When Sb (hexagonal, 298 K) is measured, the density is 6.7 g/cm³.
When Ca10P4.8C1.2O22.8F2(OH)1.2 (kurskite, pure mineral, from specific gravity) is measured, the density is 3 g/cm³.
Researchers measured CaSO4(H2O)2 (gypsum, specific gravity at 60/60 F) and found that its density is 2.3 g/cm³.
Researchers measured NH4Br (solid, 293 K) and found that its density is 2.4 g/cm³.
Researchers measured Pt5Se4 (P21/c, X-ray density) and found that its density is 13 g/cm³.
When (Bi2O3)(UO3)2(H2O)3 (uranosphaerite) is measured, the density is 6.4 g/cm³.
Researchers measured NH4NiPO4(H2O) (orthorhombic) and found that its density is 2.7 g/cm³.
Researchers measured BaTiSi3O9 (benitoite, specific gravity) and found that its density is 3.7 g/cm³.
Researchers measured V5Si3 (tetragonal, calculated from X-ray cell) and found that its density is 5.3 g/cm³.
When Eu2Ge2Se5 (monoclinic, calculated from X-ray cell) is measured, the density is 6 g/cm³.
When GaSb (F-43m, zincblende) is measured, the density is 5.6 g/cm³.
When Fe2S3 is measured, the density is 4.2 g/cm³.
When Cu5LuSe4 (hexagonal) is measured, the density is 6.7 g/cm³.
Researchers measured BeO (ceramic, translucent, under 0.5% porosity, 298 K) and found that its density is 3 g/cm³.
When YbB4 (tetragonal) is measured, the density is 7.3 g/cm³.
Researchers measured NaCa2Mg4Al3Si6O22(OH)2 (C2/m, pargasite) and found that its density is 3 g/cm³.